{"formula": "Ba8Ga16Sn30 (I-43m, type-VIII clathrate)", "source": "measured", "density [g/cm³]": 6.15}
{"formula": "CaCO3 (calcite, specific gravity of mineral)", "source": "measured", "density [g/cm³]": 2.7}
{"formula": "Na4BaTi2B2Si10O30 (C2/m, leucosphenite, calculated from X-ray cell)", "source": "measured", "density [g/cm³]": 3.09}
{"formula": "Pb3O4 (minium, tetragonal)", "source": "measured", "density [g/cm³]": 8.926}
{"formula": "LuBr3 (given as specific gravity)", "source": "measured", "density [g/cm³]": 5.17}
{"formula": "Fe1.84Mg0.08Mn0.08Ca0.004SiO4 (Pnma, olivine)", "source": "measured", "density [g/cm³]": 4.343}
{"formula": "SiC (cubic, whisker)", "source": "measured", "density [g/cm³]": 3.2}
{"formula": "KOCN (tetragonal, 293 K)", "source": "measured", "density [g/cm³]": 2.06}
{"formula": "Na2AlSi3O8(OH) (ussingite)", "source": "measured", "density [g/cm³]": 2.51}
{"formula": "YB6 (Pm-3m, CaB6 type, prepared by boron carbide method)", "source": "measured", "density [g/cm³]": 3.64}
{"formula": "MgCO3 (R-3c, magnesite, approximate specific gravity of mineral)", "source": "measured", "density [g/cm³]": 3.05}
{"formula": "MnSO4(H2O)7", "source": "measured", "density [g/cm³]": 1.888}